Laboratory data

composition, source, density [g/cm³]
"SiO2 (β-quartz, approximate value, 873 K)", measured, 2.53
Ca2Al2FeSi3O12(OH) (epidote), measured, 3.43
Ho, measured, 8.793
"Ga2O3 (β, X-ray density)", measured, 5.88
Mg2SiO4 (forsterite), measured, 3.24
"K2LiBO3 (C2, calculated from the measured cell)", measured, 2.5
"Mo2S3 (monoclinic, calculated from unit cell)", measured, 5.806
Bi12GeO20 (I23), measured, 9.23
"Al(OH)3 (gibbsite, printed as specific gravity)", measured, 2.4
"Al2O3 (ceramic, 99.7% pure, grain size 4 um)", measured, 3.95
"NaBO2(H2O)4 (triclinic, specific gravity)", measured, 1.74
ThCl4, measured, 4.6
"NaBO2(H2O)2 (triclinic, 298 K)", measured, 1.905
InN (wurtzite), measured, 6.89
Si (dislocation-free), measured, 2.3289
Fe(NH3)6Cl2 (powder), measured, 1.428